MnS (alabandite) | experimental | melting point 1610 °C
BaZrSiO5 (powder) | experimental | melting point 1540 °C
H3PO3 (Pna21) | experimental | melting point 74 °C
HoI3 (R-3, FeCl3 type) | experimental | melting point 994 °C
YI3 (BiI3 type) | experimental | melting point 997 °C
PbO (yellow, orthorhombic (massicot)) | experimental | melting point 888 °C
Ti5Si3 (rounded to nearest 100 °C) | experimental | melting point 2100 °C
Ta2O5 (α, tetragonal) | experimental | melting point 1880 °C
K2SO4 (powder, α, hexagonal, thin powder layer in vacuum) | experimental | melting point 1090 °C
GeS2 | experimental | melting point 840 °C
FeGe2 | experimental | melting point 866 °C
Nb3Ge (cubic) | experimental | melting point 1980 °C
KY(MoO4)2 (Pbcn, orthorhombic, approximate value) | experimental | melting point 970 °C
Cr2B (Fddd, Mg2Cu type) | experimental | melting point 1870 °C
B2Cl4 | experimental | melting point -93 °C
MgO (Fm-3m, rock salt) | experimental | melting point 2830 °C